Reported measurements

Measurements on K yield a cohesive energy of 21.54 kcal/mol.

Measurements on Ir (298 K) yield a cohesive energy of 165 kcal/mol.

Measurements on S (atomization enthalpy at 298 K, 298 K) yield a cohesive energy of 66.4 kcal/mol.

By experiment, one obtains for Co (hcp, heat of sublimation) a cohesive energy of 102.1 kcal/mol.

Measurements on Pr (dhcp, heat of sublimation at 25 C, 298 K) yield a cohesive energy of 84.99 kcal/mol.

Measurements on Na (standard sublimation enthalpy) yield a cohesive energy of 26.4 kcal/mol.

Measurements on Mg (atomisation enthalpy at 298 K, 298 K) yield a cohesive energy of 35.9 kcal/mol.

By experiment, one obtains for Mn (298 K) a cohesive energy of 67.7 kcal/mol.

Measurements on CdF2 yield a cohesive energy of 229.8 kcal/mol.

Measurements on Al (enthalpy of formation of gaseous atoms at 298 K, 298 K) yield a cohesive energy of 78.7 kcal/mol.

Measurements on Rh (Fm-3m, fcc, atomization enthalpy at 298 K, 298 K) yield a cohesive energy of 133 kcal/mol.

Measurements on Li (enthalpy of formation of gaseous atoms, 298 K) yield a cohesive energy of 38.4 kcal/mol.